Experimental results

- Ta (873 K): linear thermal expansion coefficient (lab-measured) 6.85 10⁻⁶/K
- Fe (Im-3m, α, bcc, 273 to 773 K): linear thermal expansion coefficient (lab-measured) 14.4 10⁻⁶/K
- Te (A8, along c): linear thermal expansion coefficient (lab-measured) -1.6 10⁻⁶/K
- ZrSiO4 (ceramic, zircon, 293 to 773 K): linear thermal expansion coefficient (lab-measured) 3 10⁻⁶/K
- SiC (ceramic, sintered, commercial): linear thermal expansion coefficient (lab-measured) 2.1 10⁻⁶/K
- C (graphite, along c, 293 K): linear thermal expansion coefficient (lab-measured) 25 10⁻⁶/K
- InP: linear thermal expansion coefficient (lab-measured) 4.9 10⁻⁶/K
- CaAl2Si2O8 (anorthite): linear thermal expansion coefficient (lab-measured) 4.5 10⁻⁶/K
- LiF: linear thermal expansion coefficient (lab-measured) 33.17 10⁻⁶/K
- ZnSe (polycrystal, 293 to 443 K): linear thermal expansion coefficient (lab-measured) 7.57 10⁻⁶/K
- La2Ni0.8Cu0.2O4 (ceramic, apparent average in air, oxygen-nonstoichiometric, 400 to 1240 K): linear thermal expansion coefficient (lab-measured) 13.3 10⁻⁶/K
- Al2O3 (R-3c, sapphire, along c, 293 K): linear thermal expansion coefficient (lab-measured) 5.6 10⁻⁶/K
- SrV0.97Nb0.03O3 (oxygen-nonstoichiometric (3-delta), in 10% H2-N2, 373 to 773 K): linear thermal expansion coefficient (lab-measured) 14.8 10⁻⁶/K
- Mg2SiO4 (forsterite, Pbnm setting, along a, 296 to 1873 K): linear thermal expansion coefficient (lab-measured) 11.2 10⁻⁶/K
- C (graphite, 500 K): linear thermal expansion coefficient (lab-measured) 7.5 10⁻⁶/K
- La2NiO4 (Ruddlesden-Popper, oxygen-excess (4+delta)): linear thermal expansion coefficient (lab-measured) 13 10⁻⁶/K